Measured properties

Li2SO4 (fcc) was studied experimentally, and its melting point equals 1133 K.
As measured, Cs2MoO4 (powder, hexagonal) is found to have a melting point of 1228 K.
WCl5 was studied experimentally, and its melting point equals 513 K.
As measured, ThN (cubic, congruent, under about 1 atm nitrogen) is found to have a melting point of 3093 K.
Ti3Al (P63/mmc, α2, D0_19) was studied experimentally, and its melting point equals 1933 K.
As measured, H2O (ice) is found to have a melting point of 273 K.
WF6 was studied experimentally, and its melting point equals 274 K.
GeS (black phosphorus type, incongruent) was studied experimentally, and its melting point equals 931 K.